Laboratory data

Er2Fe17C3 | measured | unit cell a = 8.61 Å, c = 8.44 Å